## Cr2O3 (rod sample of coating material, 323 to 723 K)
Lab-measured results
linear thermal expansion coefficient: 7.4 10⁻⁶/K

## MoSi2 (ceramic, mean up to the upper temperature)
Lab-measured results
linear thermal expansion coefficient: 8.5 10⁻⁶/K